Experimental results

- GaP (donor, Ga site, for Ge): defect level below the conduction band (lab-measured) 202 meV
- Si (donor, one of three S-H shallow donors, for sulfur-hydrogen complex): defect level below the conduction band (lab-measured) 135 meV
- GaAs (F-43m, zincblende, donor, Ga site, 1s ground state, for Si): defect level below the conduction band (lab-measured) 5.8 meV
- Si (donor, 1s(E) excited state, for Sb): defect level below the conduction band (lab-measured) 31 meV
- Ga2O3 (C2/m, β, donor, Ga site, for Si): defect level below the conduction band (lab-measured) 30 meV
- SiC (P63mc, 6H, donor, shallowest site, for N): defect level below the conduction band (lab-measured) 85 meV
- SiC (P63mc, 6H, donor, deepest site, for N): defect level below the conduction band (lab-measured) 142 meV
- Si (donor, excited state 3p0, for P): defect level below the conduction band (lab-measured) 5.5 meV
- GaN (P63mc, wurtzite, neutral donor binding energy, O on N site, from hydrogenic fit to measured excitations, for O, 4.2 K): defect level below the conduction band (lab-measured) 32 meV
- SiC (P63mc, 6H, donor, quasi-cubic site k2, for N): defect level below the conduction band (lab-measured) 145 meV
- SiC (P63mc, 6H, donor, hexagonal site, N_D 2.3e17 cm-3, for N): defect level below the conduction band (lab-measured) 94 meV
- SiC (P63mc, 4H, donor, for N, 77 K): defect level below the conduction band (lab-measured) 55 meV